## La2S3 (I41/acd, β)
Experimental results
unit cell: a = 15.65 Å

## Cu2GeSe3 (monoclinic)
Experimental results
unit cell: a = 6.738 Å, b = 11.82 Å, c = 6.75 Å

## K3ScF6 (cubic, K3TlF6 type)
Experimental results
unit cell: a = 17.46 Å

## CsV(SO4)2(H2O)12 (Pa-3, β-alum)
Experimental results
unit cell: a = 12.452 Å

## BaGa2GeSe6 (trigonal)
Experimental results
unit cell: a = 10.008 Å

## Na12Ca12Mg11(AlO2)59(SiO2)133(H2O)235 (Fd-3m, faujasite, typical hydrated composition, cations vary)
Experimental results
unit cell: a = 24.67 Å

## Bi2O3 (α, monoclinic)
Experimental results
unit cell: a = 5.842 Å, b = 8.156 Å, c = 7.495 Å

## Li3Sb (P63/mmc, hexagonal Na3As (D0_18) type, high-temperature modification)
Experimental results
unit cell: a = 4.71 Å, c = 8.326 Å

## Mg(NH3)6I2 (K2PtCl6 type)
Experimental results
unit cell: a = 10.98 Å

## CoSbS (willyamite, pseudo-cubic cell)
Experimental results
unit cell: a = 5.86 Å

## Bi2O3 (I23, sillenite, γ)
Experimental results
unit cell: a = 10.268 Å

## Th2CH3 (powder, cubic)
Experimental results
unit cell: a = 5.46 Å

## Al0.36Bi1.8Fe0.84SbO7 (Fd-3m, pyrochlore)
Experimental results
unit cell: a = 10.424 Å

## TiS2
Experimental results
unit cell: a = 3.407 Å, c = 5.701 Å

## VN0.43 (hexagonal β, upper nitrogen phase limit)
Experimental results
unit cell: a = 2.835 Å, c = 4.541 Å

## Ca2Al2.904Fe0.096Si3O12(OH) (zoisite, synthetic, 298 K)
Experimental results
unit cell: a = 16.198 Å, b = 5.556 Å, c = 10.038 Å

## Fe2SiO4 (olivine)
Experimental results
unit cell: a = 4.826 Å, b = 10.478 Å, c = 6.089 Å

## MoSi2 (P6222, CrSi2 type, hexagonal, 300 K)
Experimental results
unit cell: a = 4.596 Å, c = 6.55 Å

## K2CdFe(NO2)6 (J2_1 or related type, cubic)
Experimental results
unit cell: a = 10.17 Å

## CuInSe2 (I-42d, chalcopyrite)
Experimental results
unit cell: c = 11.583 Å

## AlSi5N7O (β)
Experimental results
unit cell: c = 2.95 Å

## LaH2.39 (fcc)
Experimental results
unit cell: a = 5.63 Å

## CaAl10O15F2
Experimental results
unit cell: a = 5.53 Å, c = 21.79 Å

## UClF3 (orthorhombic)
Experimental results
unit cell: a = 8.673 Å, b = 8.69 Å, c = 8.663 Å